Reported measurements

compound	diffusion prefactor D0 (measured) [cm²/s]
Ni (dilute solute, chemical diffusion, for Al)	1.87
As2S3 (amorphous, bulk part of profile, beyond 30 um depth, for Ag, 403 to 467 K)	0.06